| formula | density [g/cm³], measured |
|---|---|
| CaMg2Cl6(H2O)12 (tachyhydrite) | 1.7 |